Experimental results

Task: give the experimental result for Bi2Tl (tunnelling).
Answer: electron–phonon coupling constant 1.6

Q: What electron–phonon coupling constant has been measured for Ga (McMillan)?
A: 0.42.

Q: What electron–phonon coupling constant has been measured for Ti (from Tc and Debye temperature with mu* = 0.13, McMillan)?
A: 0.38.

Q: What electron–phonon coupling constant has been measured for Nb (inferred from critical-field deviation function using strong-coupling theory)?
A: 0.91.

Q: What electron–phonon coupling constant has been measured for Zr0.65Mo0.35 (amorphous, film, from measured Tc, mu* = 0.13, Debye temperature scaled from Zr3Rh, McMillan)?
A: 0.67.

Q: What electron–phonon coupling constant has been measured for Be (recommended thermodynamic lambda)?
A: 0.24.

Q: What electron–phonon coupling constant has been measured for Al (amorphous, strongly disordered)?
A: 0.66.

Task: give the experimental result for Mg.
Answer: electron–phonon coupling constant 0.35

Task: give the experimental result for Nb3Ge.
Answer: electron–phonon coupling constant 1.8

Q: What electron–phonon coupling constant has been measured for Mg70Zn30 (amorphous, metallic glass)?
A: 0.3.

Q: What electron–phonon coupling constant has been measured for (Mo0.6Ru0.4)80P20 (amorphous, Coulomb pseudopotential taken as 0.13, McMillan)?
A: 0.71.

Task: give the experimental result for Al (McMillan).
Answer: electron–phonon coupling constant 0.39

Task: give the experimental result for Mo0.5Tc0.5 (bcc, McMillan).
Answer: electron–phonon coupling constant 0.91

Q: What electron–phonon coupling constant has been measured for Nb13.75Ta41.25Rh45 (amorphous, metallic glass)?
A: 0.62.

Q: What electron–phonon coupling constant has been measured for Nb0.75Zr0.25 (Im-3m, bcc, McMillan)?
A: 0.93.

Task: give the experimental result for SnMo6S8 (R-3, Chevrel phase).
Answer: electron–phonon coupling constant 1.1